formula	resistivity (lab-measured) [μΩ cm]
CoSi2 (film, approximate, thin film)	20
TiB (film, deposited film, may depend on deposition, 293 K)	40
LaNiO3 (film, perovskite, oriented film on SrTiO3/MgO(100), heat-treated at 700 C)	150
Na (298 K)	4.55
Mn4B (293 K)	85
Ru	7.41
Li (Im-3m, bcc, 273 K)	8.12
Cu0.854Zn0.146 (273 K)	4.65